In the laboratory, Zr63Rh37 (amorphous, film, 300 K) shows a resistivity of 182 μΩ cm. In the laboratory, Nb4AlC3 (ceramic, highly oriented (textured) sample, along c, 298 K) shows a resistivity of 200 μΩ cm. In the laboratory, Ni0.815Co0.185 shows a resistivity of 11 μΩ cm. According to lab measurements, Be (P63/mmc, hcp) has a resistivity of 4.1 μΩ cm. According to lab measurements, Sn (293 K) has a resistivity of 11.8 μΩ cm. In the laboratory, NiSi2 (film, 57 nm layer, Ni-implanted Si, annealed 700 C, Si:Ni 2.08, 300 K) shows a resistivity of 73.5 μΩ cm. In the laboratory, Cu (winding wire, 293 K) shows a resistivity of 1.72 μΩ cm. According to lab measurements, Pt0.798Ir0.202 has a resistivity of 31.2 μΩ cm. In the laboratory, Pt (1473 K) shows a resistivity of 46.5 μΩ cm. In the laboratory, W2B5 (293 K) shows a resistivity of 21 μΩ cm. In the laboratory, Zn (350 K) shows a resistivity of 7.37 μΩ cm. In the laboratory, Zr (P63/mmc, α, hcp, 298 K) shows a resistivity of 41 μΩ cm. According to lab measurements, Al (bulk value) has a resistivity of 2.8 μΩ cm. According to lab measurements, In (293 K) has a resistivity of 8.4 μΩ cm. According to lab measurements, Lu (P63/mmc, hcp) has a resistivity of 56 μΩ cm. According to lab measurements, VB (Cmcm, CrB type) has a resistivity of 35 μΩ cm. According to lab measurements, Cu0.902Zn0.098 (90 wt% Cu, 100 K) has a resistivity of 2.33 μΩ cm. According to lab measurements, Pd (metallurgical (wrought) metal, 273 K) has a resistivity of 9.93 μΩ cm. According to lab measurements, Au0.057Pd0.943 (293 K) has a resistivity of 13.95 μΩ cm. In the laboratory, NiSi2 (film, metal reacted on polysilicon) shows a resistivity of 50 μΩ cm. According to lab measurements, Mn (573.2 K) has a resistivity of 152 μΩ cm. In the laboratory, Ti0.8062Mo0.1938 (β, quenched from 1000 C, 77.3 K) shows a resistivity of 111 μΩ cm. In the laboratory, Al (99.996% pure, 293 K) shows a resistivity of 2.65 μΩ cm. In the laboratory, Au (fcc, 273 K) shows a resistivity of 2 μΩ cm.